La0.7Ca0.3MnO3 (Pnma, ceramic) | experimental | magnetic order ferromagnetic
Fe2O3 (canted, weak spontaneous magnetization) | experimental | magnetic order antiferromagnetic